Laboratory data

## Na3AlF6 (film, cryolite, visible region, approximate)
Lab-measured results
refractive index: 1.35